Values from experiment

When C is measured, the electron mobility is 2400 cm²/(V s).
When InSb (5.4e+15 carriers per cm³, n-type, along [112], Hall, 77 K) is measured, the electron mobility is 207000 cm²/(V s).
When Ge (very pure material, drift, 300 K) is measured, the electron mobility is 3900 cm²/(V s).
When CdTe (intrinsic mobility, approximate, 298 K) is measured, the electron mobility is 1100 cm²/(V s).
Researchers measured GaAs0.73P0.27 (film, undoped n-type epitaxial layer, 5e15 to 1e16 electrons per cm3, Hall, 298 K) and found that its electron mobility is 4900 cm²/(V s).
When SiC (P63mc, 6H, approximate, in the basal plane) is measured, the electron mobility is 375 cm²/(V s).
When Ga2O3 (film, 1.4e+19 carriers per cm³, Sn-doped, n-type) is measured, the electron mobility is 0.44 cm²/(V s).
When InN (P63mc, film, 1.8e+17 carriers per cm³, wurtzite, 5 um thick MBE film, 298 K) is measured, the electron mobility is 3010 cm²/(V s).